Values from experiment

## Mg (hexagonal)
Measured results
resistivity: 4.299 μΩ cm